Values from experiment

composition & method & unit cell \\
\hline
S (rosickyite (γ)) & experiment & a = 8.5 Å, b = 13.16 Å, c = 9.29 Å \\
Hg5In2Te8 (sphalerite type, doubled cubic cell) & experiment & a = 12.672 Å \\
InSe (ε-2H, undoped, melt-grown) & experiment & c = 16.7 Å \\
Ba(OH)2(H2O)8 & experiment & a = 9.274 Å, b = 9.26 Å, c = 11.817 Å \\
CrVO4 & experiment & a = 5.579 Å, b = 8.224 Å, c = 5.989 Å \\
Mn0.72Ga0.28 (I4/mmm, film, D0_22, on Cr (001)) & experiment & a = 3.9 Å, c = 7 Å \\
Nd (hexagonal, 298 K) & experiment & a = 3.66 Å \\
UBe13 (face-centered cubic) & experiment & a = 10.256 Å \\
PdBi2 (I4/mmm, β, 298 K) & experiment & c = 12.984 Å \\
CaO (Fm-3m, NaCl type) & experiment & a = 4.799 Å \\
La4B2N5 (monoclinic) & experiment & a = 12.604 Å, b = 3.662 Å, c = 9.198 Å \\
Zn2Nd8(SiO4)6O2 (P63/m) & experiment & a = 9.5 Å, c = 6.95 Å \\
TiGe2 (C54) & experiment & a = 8.6 Å, b = 5.03 Å, c = 8.87 Å \\
NiMgSb (cubic fluorite-like) & experiment & a = 6.048 Å \\
Ta3N5 (Ti3O5 type) & experiment & a = 10.229 Å, b = 3.875 Å, c = 10.229 Å \\
Yb5Ga2Sb6 (orthorhombic) & experiment & b = 22.902 Å \\
TiAs2 (TiAs2 type) & experiment & a = 13.23 Å \\
BC2.5N (polycrystal, cubic, shock-synthesized, nanocrystalline) & experiment & a = 3.605 Å \\
Na2S (Fm-3m, fluorite) & experiment & a = 6.53 Å \\
Na2SeO4(H2O)10 & experiment & a = 11.65 Å, b = 10.62 Å, c = 13.06 Å \\
Ca6Fe2(SO4)3(OH)12(H2O)26 (P63/mmc, Fe ettringite) & experiment & a = 11.19 Å, c = 22 Å \\
(NH4)2VF5(H2O) (J1_1 type) & experiment & a = 8.44 Å \\
CrO3 (orthorhombic, C2cm setting) & experiment & a = 4.789 Å, b = 8.557 Å, c = 5.743 Å \\
K2MnF6 (powder, hexagonal) & experiment & c = 9.3 Å \\
Se (hexagonal) & experiment & a = 4.34 Å \\
UBi (Fm-3m, NaCl type) & experiment & a = 6.363 Å \\
PbSO4 (anglesite) & experiment & a = 6.959 Å, b = 8.482 Å, c = 5.398 Å \\
BiF3 (cubic) & experiment & a = 5.86 Å \\
MgNiSb (cubic, CaF2-related) & experiment & a = 6.04 Å \\
K2H2P2O7(H2O)0.5 & experiment & a = 17.92 Å, b = 7.01 Å, c = 14.27 Å \\
Ho2Fe17N3.0 (P63/mmc, Th2Ni17 type) & experiment & a = 8.62 Å, c = 8.45 Å \\
Pd0.9Rh0.1 (powder, fcc, 298 K) & experiment & a = 3.881 Å \\